- CdS (n-type; average where reported values spread, with Os, 300 K): Schottky barrier for electrons (lab-measured) 0.53 eV
- ZnO (film, pulsed laser deposited ZnO, H3PO4 treated; ideality factor 1.6-3, with Ag): Schottky barrier for electrons (lab-measured) 1 eV